[experimental] Ge2Sb2Te5 (film, 3e+20 carriers per cm³, hexagonal, approximate, p-type, Hall, 298 K): hole mobility = 30 cm²/(V s)
[experimental] SiC (6H, average over anisotropy, Hall, 300 K): hole mobility = 55 cm²/(V s)
[experimental] CdTe (F-43m, zincblende, typical moderately doped material, 300 K): hole mobility = 100 cm²/(V s)
[experimental] CdTe (film, 2e+14 carriers per cm³, p-type, co-sputtered film, Hall): hole mobility = 50.1 cm²/(V s)
[experimental] Sn (gray tin, lightly doped, 270 K): hole mobility = 3000 cm²/(V s)
[experimental] C (Fd-3m, film, diamond, homoepitaxial film): hole mobility = 1400 cm²/(V s)
[experimental] CoO (p-type, lightly Li-doped, 298 K): hole mobility = 0.4 cm²/(V s)
[experimental] InSb (F-43m, zincblende, heavy holes, 300 K): hole mobility = 750 cm²/(V s)
[experimental] C (Fd-3m, film, diamond, homoepitaxial, B-doped, [B] = 4.5e16 cm-3, 160 K): hole mobility = 2800 cm²/(V s)
[experimental] Sr3Sc2O5Cu2S2 (undoped, p-type): hole mobility = 150 cm²/(V s)
[experimental] WSi2 (hexagonal CrSi2 type, 300 K): hole mobility = 220 cm²/(V s)
[experimental] Cu2O (film, 3.7e+15 carriers per cm³, cubic, p-type, as-deposited sputtered nanocrystalline film, Hall, 298 K): hole mobility = 0.65 cm²/(V s)
[experimental] AlAs0.08Sb0.92 (film, 3.6e+17 carriers per cm³, p-type, Be-doped, MBE, Hall, 300 K): hole mobility = 140 cm²/(V s)
[experimental] Si0.7Ge0.3 (amorphous, film, hydrogenated and fluorinated a-SiGe:H,(F), lightly boron-doped, lower-mobility sample, drift, 298 K): hole mobility = 0.0015 cm²/(V s)
[experimental] GaN (film, 3.2e+17 carriers per cm³, p-type, periodically Mg delta-doped, on silicon): hole mobility = 6.9 cm²/(V s)
[experimental] GaAs (film, 1.2e+13 carriers per cm³, p-type, undoped epitaxial layer, 77 K): hole mobility = 2310 cm²/(V s)